Reported measurements

Fe3O4 (298 K) | measured | formation enthalpy -1116 kJ/mol
NiCl2 (R-3m, 298 K) | measured | formation enthalpy -305.3 kJ/mol
SiO2 (coesite, monoclinic, 298 K) | measured | formation enthalpy -905.6 kJ/mol
Rh2Pu (298 K) | measured | formation enthalpy -180 kJ/mol